Laboratory data

Task: give the experimental result for InP (F-43m, zincblende, at band-gap photon energy, 298 K).
Answer: refractive index 3.45

Q: What refractive index has been measured for MgCO3 (R-3c, at 589 nm, magnesite, along c)?
A: 1.507.